In the laboratory, Al2O3 (R-3c, corundum, e-ray, along c) shows an optical gap of 8.7 eV.
In the laboratory, Cs3Sb2I9 (film, layered (2-D)) shows an optical gap of 2.05 eV.
In the laboratory, ZnO (film, 1.4e+20 carriers per cm³, Al-doped, aerosol-assisted CVD from methanol) shows an optical gap of 3.25 eV.
In the laboratory, CuCrO2 (film, combustion-processed film, 180 C) shows an optical gap of 3.0 eV.
According to lab measurements, SnS (Pnma, film, herzenbergite, direct Tauc plot, Sn/S ratio 1.03, made at 400 C, optical absorption) has an optical gap of 1.26 eV.
In the laboratory, Al2Se3 (powder, diffuse reflectance, 300 K) shows an optical gap of 3.1 eV.
In the laboratory, As2Se3 (amorphous, film, 60 nm film, Tauc-Lorentz fit, spectroscopic ellipsometry) shows an optical gap of 1.78 eV.
In the laboratory, La0.8Ca0.2Cr0.78Co0.1Mn0.12O3 (direct, (αhν)^2 plot, UV-vis absorption) shows an optical gap of 2.33 eV.
In the laboratory, ZnO (film, deposited at 100 C, annealed at 300 C, spectroscopic ellipsometry) shows an optical gap of 3.19 eV.
In the laboratory, La0.8Ca0.2Cr0.78Co0.1Mn0.12O3 (direct, UV-vis absorption) shows an optical gap of 2.33 eV.
According to lab measurements, Bi1.04Cu1.05Se0.99Br0.01O (diffuse reflectance) has an optical gap of 0.82 eV.
According to lab measurements, As42Se58 (amorphous, photon energy where absorption coefficient is about 8 cm-1, optical transmission, 298 K) has an optical gap of 1.49 eV.
In the laboratory, CdS (P63mc, film, wurtzite, direct, chemical bath deposited, microcrystalline, optical absorption) shows an optical gap of 2.62 eV.
In the laboratory, SiN1.5H0.65 (amorphous, film, hydrogenated PECVD film, 20.6 at.% H, Tauc plot, 298 K) shows an optical gap of 5.1 eV.
In the laboratory, In2S3 (Fd-3m, β, cubic spinel) shows an optical gap of 2.05 eV.
According to lab measurements, SiO0.7N0.24H0.25 (amorphous, film, PECVD film deposited at 430 C, optical absorption) has an optical gap of 2.54 eV.